{"formula": "HoCo1.96B2", "source": "measured", "magnetic order": "antiferromagnetic"}
{"formula": "CuCl2(H2O)2 (four-sublattice canted)", "source": "measured", "magnetic order": "antiferromagnetic"}
{"formula": "Fe2O3 (R-3c, hematite (alpha), weakly ferromagnetic above 260 K)", "source": "measured", "magnetic order": "antiferromagnetic"}
{"formula": "FeCl2 (ferromagnetic layers, weak antiferromagnetic interlayer coupling)", "source": "measured", "magnetic order": "antiferromagnetic"}
{"formula": "Ni(SO3F)2 (observed below 40 K)", "source": "measured", "magnetic order": "ferromagnetic"}
{"formula": "CoBr2(H2O)6", "source": "measured", "magnetic order": "antiferromagnetic"}
{"formula": "Mn2P (P-62m, hexagonal)", "source": "measured", "magnetic order": "antiferromagnetic"}
{"formula": "LaSr2Mn2O7 (A-type; CE-type order at intermediate temperature)", "source": "measured", "magnetic order": "antiferromagnetic"}
{"formula": "Fe0.50Mn0.45Al0.05 (Fm-3m, fcc)", "source": "measured", "magnetic order": "antiferromagnetic"}
{"formula": "K1.5Rb0.5AgF4 (2D ferromagnetic coupling)", "source": "measured", "magnetic order": "ferromagnetic"}
{"formula": "Fe83P11C6 (amorphous, liquid-quenched alloy, ferromagnetic at room temperature)", "source": "measured", "magnetic order": "ferromagnetic"}
{"formula": "CePdIn (Fe2P type)", "source": "measured", "magnetic order": "antiferromagnetic"}
{"formula": "PrOs4As12 (Im-3, filled skutterudite, zero field)", "source": "measured", "magnetic order": "antiferromagnetic"}
{"formula": "NdFe0.67Si1.33 (P6/mmm, AlB2 type)", "source": "measured", "magnetic order": "ferromagnetic"}
{"formula": "Mn3GaC (100 K)", "source": "measured", "magnetic order": "antiferromagnetic"}
{"formula": "FeO (rock-salt (B1), rhombohedrally distorted below Néel temperature, type II ordering)", "source": "measured", "magnetic order": "antiferromagnetic"}
{"formula": "CeIrSi3 (tetragonal, non-centrosymmetric)", "source": "measured", "magnetic order": "antiferromagnetic"}
{"formula": "Rh2Mn1.12Sb0.88 (tetragonally distorted L2_1 Heusler)", "source": "measured", "magnetic order": "ferromagnetic"}
{"formula": "TbCo2Ge2", "source": "measured", "magnetic order": "antiferromagnetic"}
{"formula": "CaCu3Fe2Re2O12 (Pn-3, A- and B-site-ordered quadruple perovskite)", "source": "measured", "magnetic order": "ferrimagnetic"}
{"formula": "CoPt (ordered)", "source": "measured", "magnetic order": "ferromagnetic"}
{"formula": "MnF2", "source": "measured", "magnetic order": "antiferromagnetic"}
{"formula": "Np3As4 (I-43d, Th3P4 type)", "source": "measured", "magnetic order": "ferromagnetic"}
{"formula": "Sr2VO4 (polycrystal, layered perovskite, weak ferromagnetic contribution below 45 K)", "source": "measured", "magnetic order": "antiferromagnetic"}